Measured properties

composition, source, magnetic order
Mn3N2 (η), lab-measured, antiferromagnetic
"Sr0.55Ba0.45MnO3 (P4mm, tetragonal perovskite, G-type)", lab-measured, antiferromagnetic